Values from experiment

formula	unit cell (measured)
TaS2 (octahedral coordination)	a = 3.36 Å, c = 5.9 Å
RhAs3 (Im-3, skutterudite, 298 K)	a = 8.451 Å
CaTiO3 (orthorhombic perovskite)	a = 5.381 Å, b = 5.443 Å, c = 7.645 Å
YbFe4Al8 (I4/mmm, CeMn4Al8 type)	a = 8.706 Å, c = 5.004 Å